- AlSb (polycrystal, 298 K): bulk modulus (measured) 59 GPa
- Gd: bulk modulus (measured) 39 GPa
- AgCl: bulk modulus (measured) 44.1 GPa
- Fe0.902Ni0.098 (α (bcc), isothermal): bulk modulus (measured) 153 GPa
- Re (P63/mmc, hcp): bulk modulus (measured) 369 GPa
- Tb: bulk modulus (measured) 40.7 GPa
- SrMoO4: bulk modulus (measured) 73 GPa
- Ta (polycrystal, 298 K): bulk modulus (measured) 211 GPa
- MoSi2 (I4/mmm, tetragonal, sample density 5.966 g/cm3, about 95% dense, 298 K): bulk modulus (measured) 188.7 GPa
- Re7B3: bulk modulus (measured) 390 GPa
- KAlSi3O8 (I4/m, hollandite-I, isothermal, K' = 4, 300 K): bulk modulus (measured) 180 GPa
- NaBrO3 (cubic, Hill average of single-crystal constants, adiabatic, 300 K): bulk modulus (measured) 29.71 GPa
- Dy2O3 (293 K): bulk modulus (measured) 150 GPa
- Mg (hexagonal, derived from measured stiffnesses, Voigt and Reuss averages equal, 294 K): bulk modulus (measured) 35.1 GPa
- NaBr (adiabatic): bulk modulus (measured) 19.6 GPa
- Ca5Ga2Sb6: bulk modulus (measured) 40.9 GPa
- AlN (P63mc, film, wurtzite): bulk modulus (measured) 201 GPa
- SiO2 (P42/mnm, stishovite, isothermal): bulk modulus (measured) 287 GPa
- NaF (Fm-3m, rock salt, adiabatic, from single-crystal constants, 295 K): bulk modulus (measured) 48.53 GPa
- Cr2Ge2Te6 (R-3, Birch-Murnaghan fit with pressure derivative 4, 298 K): bulk modulus (measured) 48 GPa
- Pu (Im-3m, ε (bcc), 850 K): bulk modulus (measured) 21 GPa
- Kr (solid, 100 K): bulk modulus (measured) 1.73 GPa
- Mg2SiO4 (Pnma, olivine, adiabatic): bulk modulus (measured) 129 GPa
- Cr2O3 (R-3c, eskolaite, isothermal, pressure derivative assumed 4): bulk modulus (measured) 222 GPa
- Zn: bulk modulus (measured) 61.7 GPa
- Rh (face-centered cubic): bulk modulus (measured) 270.5 GPa
- CaF2: bulk modulus (measured) 81.67 GPa
- Ni: bulk modulus (measured) 181 GPa
- ZnFe2O4 (Fd-3m, powder, spinel, isothermal, 2nd-order Birch-Murnaghan fit, K'=4 fixed, 900 K): bulk modulus (measured) 155 GPa
- Al(OH)3: bulk modulus (measured) 49 GPa
- Ni (polycrystal, fcc): bulk modulus (measured) 176 GPa
- MgSi2O4(OH)2 (phase D, fit below about 40 GPa, before hydrogen bond symmetrization, 298 K): bulk modulus (measured) 173 GPa